Researchers measured Fe (Im-3m, α, δ, for Cr, 1048 to 1148 K) and found that its diffusion prefactor D0 is 2.5 cm²/s.